Q: What effective paramagnetic moment has been measured for UCu5 (F-43m, polycrystal, UNi5 type, as-cast, fit with constant term, for U)?
A: 2.33 μB.

Task: give the experimental result for CeCu2Si2 (for Ce).
Answer: effective paramagnetic moment 2.6 μB

Q: What effective paramagnetic moment has been measured for (NH4)2VF4(H2O)2 (Curie-Weiss, for V)?
A: 3.84 μB.

Task: give the experimental result for MnS (F-43m, β, B3, for Mn).
Answer: effective paramagnetic moment 5.82 μB

Q: What effective paramagnetic moment has been measured for HoAuGa (Pnma, TiNiSi type, for Ho)?
A: 10.58 μB.

Q: What effective paramagnetic moment has been measured for Ce2O3 (for Ce)?
A: 2.56 μB.

Task: give the experimental result for CaLaBaCu2.97Fe0.03O7 (Curie-Weiss fit 80-300 K, whole moment assigned to Fe, for Fe).
Answer: effective paramagnetic moment 4.46 μB

Task: give the experimental result for YBa2Cu3O6.1 (tetragonal, average per Cu ion, for Cu).
Answer: effective paramagnetic moment 0.62 μB

Task: give the experimental result for TbFe4As12 (Im-3, polycrystal, filled skutterudite, Curie-Weiss fit above 150 K, for Tb).
Answer: effective paramagnetic moment 9.76 μB

Task: give the experimental result for Ce10La70Ru20 (amorphous, film, for Ce).
Answer: effective paramagnetic moment 0.6 μB

Task: give the experimental result for Sm2O3 (for Sm).
Answer: effective paramagnetic moment 1.45 μB

Q: What effective paramagnetic moment has been measured for Cr(NH3)6Br2 (for Cr, 90 K)?
A: 4.9 μB.